Experimental results

Q: What bulk modulus has been measured for NaBr (298 K)?
A: 20 GPa.

Q: What bulk modulus has been measured for Ar (solid, from single-crystal elastic constants, 76.8 K)?
A: 1.8 GPa.

Task: give the experimental result for Ni (cubic, 298 K).
Answer: bulk modulus 186 GPa

Q: What bulk modulus has been measured for Pt (Fm-3m, fcc)?
A: 275 GPa.